Values from experiment

Ag (293 K) | experimental | elastic constant C44 44.8 GPa
Fe (100 K) | experimental | elastic constant C44 121.25 GPa
GaN (P63mc, wurtzite, GaN substrate) | experimental | elastic constant C44 93.6 GPa
Mo (Im-3m, bcc, 298 K) | experimental | elastic constant C44 108.9 GPa